compound, source, saturation moment per atom [μB]
"Fe16N2 (film, α', imperfectly ordered film about 40 nm thick, large cell volume)", experimental, 2.49
"Y3Fe5O12 (cubic, low temperature)", experimental, 0.25
MgFe2O4, experimental, 0.157
"TbMn2Si2 (I4/mmm, powder, ThCr2Si2 type, at 20 kOe, 4.2 K)", experimental, 1.12
"Fe (bulk value, 300 K)", experimental, 2.2
YFe1.6Mn0.4 (extrapolated to 0 K from 80 K), experimental, 0.667
CeRh3B2, experimental, 0.0617
"Y6Fe23 (Fm-3m, powder, Th6Mn23 type, 4.2 K)", experimental, 1.57
"La0.7Ca0.3MnO3 (saturation, per formula unit)", experimental, 0.6
"MnIn0.2Cr1.8S4 (Fd-3m, spinel, at 10 kOe, 4.2 K)", experimental, 0.164
"MnB2 (per Mn atom, corrected for Mn3B4 impurity)", experimental, 0.19
"NdNiAl (Fe2P type, printed per rare-earth atom)", experimental, 0.533
"Fe (Im-3m, film, bcc, 0.6 nm film on W(110), W capped, 298 K)", experimental, 1.8
"Dy3Ni7B2 (P63/mmc, at 7 T, 4.2 K)", experimental, 2.12
"Fe3O4 (Fd-3m, inverse spinel, spontaneous magnetisation at 0 K, 0 K)", experimental, 0.586
Sm2Fe17N3 (rhombohedral), experimental, 1.77
CsFeF3 (6H), experimental, 0.262
"CoS2 (Pa-3, pyrite)", experimental, 0.27
"Pr2Co14BH4 (magnetization at 20 kOe, 77 K)", experimental, 1.09
"CrTe (hexagonal pyrrhotite structure, 0 K)", experimental, 1.2
TiBe1.7Cu0.3 (from spontaneous magnetization), experimental, 0.07
Ni0.8991Rh0.1009 (from spontaneous magnetization), experimental, 0.606
"Co (P63/mmc, α)", experimental, 1.715
"Fe80B20 (amorphous, total moment divided by Fe atoms, 4.2 K)", experimental, 1.61
"Y3Fe5O12 (Ia-3d, garnet)", experimental, 0.236
"CoFe0.8Ga1.2O4 (spinel, slowly cooled)", experimental, 0.453
"Co2FeSi (Fm-3m, film, L2_1, 298 K)", experimental, 1.23
"CuCr2Te3I (at 10 kOe, 4 K)", experimental, 0.586
YCo4B, experimental, 0.443
"Pd2MnGe (Fm-3m, L2_1, partially disordered)", experimental, 1
"Ni2Mn1.4In0.48Si0.12 (at 5 T, martensitic state, 5 K)", experimental, 0.497
"Ce3Fe25.0Cr4.0 (C2/m, powder, 298 K)", experimental, 0.616